Experimental results

Measurements on WC (298 K) yield a shear modulus of 262 GPa.
By experiment, one obtains for ThO2 (ceramic, porosity 1.7%, density 9530 kg/m3, 1373 K) a shear modulus of 58.84 GPa.
By experiment, one obtains for W (isotropic average from single-crystal elastic constants, 673 K) a shear modulus of 153.9 GPa.
Measurements on Cu (polycrystal, rolled) yield a shear modulus of 46 GPa.
By experiment, one obtains for SiO2 (amorphous, vitreous, 298 K) a shear modulus of 31.1 GPa.
Measurements on Ge28Sb12Se60 (amorphous) yield a shear modulus of 8.9 GPa.
Measurements on Ti (220 K) yield a shear modulus of 45.7 GPa.
Measurements on Dy yield a shear modulus of 25.4 GPa.